[measured] PbI2 (2H, series limit of Wannier exciton lines, optical absorption): band gap = 2.55 eV